Values from experiment

CaZnSiO4(H2O) (clinohedrite, specific gravity of mineral) by measurement -> density 3.3 g/cm³
Na3CuSnSe4 (calculated from X-ray cell) by measurement -> density 4.1 g/cm³
Cs2MnBr4 (Pnma, orthorhombic) by measurement -> density 3.8 g/cm³
TiN (Fm-3m, cubic) by measurement -> density 5.4 g/cm³
Ag5SbS4 by measurement -> density 6.2 g/cm³
Ca(OH)2 (portlandite) by measurement -> density 2.2 g/cm³
SiO2 (P43212, α-cristobalite) by measurement -> density 2.3 g/cm³
SO2(NH2)2 by measurement -> density 1.8 g/cm³
Pb (293 K) by measurement -> density 11 g/cm³
NiB (Cmcm, CrB type) by measurement -> density 7.1 g/cm³
KAlSi2O6 (leucite, listed as specific gravity) by measurement -> density 2.5 g/cm³
Li5SiN3 (cubic) by measurement -> density 2.2 g/cm³
VBr3 (R-3, BiI3 type, 298 K) by measurement -> density 4.2 g/cm³
Ni3Se4 (C2/m, wilkmanite, X-ray density) by measurement -> density 7 g/cm³
Cd3(SO4)3(H2O)8 (C2/c, H4_20) by measurement -> density 3.1 g/cm³
SiO2 (powder, quartz, specific gravity, from quartz sand or sandstone) by measurement -> density 2.6 g/cm³
SiO2 (amorphous, isotropic solid) by measurement -> density 2.2 g/cm³
Cd2Nb2O7 (cubic) by measurement -> density 6.2 g/cm³
CdEr2S4 (Fd-3m, spinel, calculated from lattice parameter) by measurement -> density 5.5 g/cm³
BaFe7O11 (R-3m, Y-type hexagonal ferrite) by measurement -> density 5.4 g/cm³
KAlSi3O8 (amazonite) by measurement -> density 2.6 g/cm³
BaH2 (printed as specific gravity, 273 K) by measurement -> density 4.2 g/cm³
SnS2 (berndtite, synthetic) by measurement -> density 4.5 g/cm³
Li2Al2Si4O12 (alpha-spodumene) by measurement -> density 3.2 g/cm³